Mo₅Si₃
Band gap: 0 eV

Ce₄Si₃S₁₂
Band gap: 2.38 eV

SiO₂
Band gap: 9.0 eV

YbCu₂Si₂
Band gap: 0 eV